[measured] AgBr (approximate, for Ag): Frenkel pair formation energy = 117 kJ/mol